InAs (at 666.6 nm) by measurement -> refractive index 3.889
KCl (at 405 nm, 293 K) by measurement -> refractive index 1.51
ZnS (at 9000 nm) by measurement -> refractive index 2.2128
CaF2 (polycrystal, at 656 nm, hot-pressed, 99.998% dense, 297 K) by measurement -> refractive index 1.4324
TiO2 (I41/amd, at 687 nm, anatase, along c) by measurement -> refractive index 2.476
GaAs (F-43m, at 1240 nm, zincblende) by measurement -> refractive index 3.45
BaSiO3(H2O)6 (at 589 nm, middle principal value) by measurement -> refractive index 1.548
CdTe (at 10000 nm, Irtran 6 material, 293 K) by measurement -> refractive index 2.672
CuGaS2 (I-42d, at 2000 nm, along c) by measurement -> refractive index 2.4991
CaCO3 (powder, chalk pigment, visible light, single value with no orientation stated) by measurement -> refractive index 1.6
RbH2PO4 (at 632.8 nm, along c) by measurement -> refractive index 1.475
Al2SiO5 (P-1, at 589 nm, kyanite, single value for birefringent mineral) by measurement -> refractive index 1.723